Measured properties

## NaNbO3 (small alternating voltage, along a, 298 K)
Measured results
static permittivity: 76

## NaNO3 (static or low frequency)
Measured results
static permittivity: 5.18

## CdS (constant stress (free), along polarisation direction, along c)
Measured results
static permittivity: 10.3

## Ga2O3 (β)
Measured results
static permittivity: 10

## PbZr0.3664Ti0.400Nb0.0764Ni0.0979W0.0597O3 (ceramic, perovskite, poled, constant stress, along poling axis)
Measured results
static permittivity: 3010

## La3Ga5.5Nb0.5O14 (langanite, along c)
Measured results
static permittivity: 79.34

## Ba0.9Sr0.1TiO3 (film, at 1 MHz, sol-gel film on platinized Si)
Measured results
static permittivity: 830

## Si3N4 (amorphous, film, sputtered film)
Measured results
static permittivity: 6.5